compound & method & thermal conductivity [W/(m K)] \\
\hline
CaCO3 (R-3c, calcite, in the basal plane, 423 K) & experiment & 2.5 \\
ThN (total) & experiment & 55 \\
Si3N4 (ceramic, sintered, 1260 K) & experiment & 12 \\
CoSbS (298 K) & experiment & 9.6 \\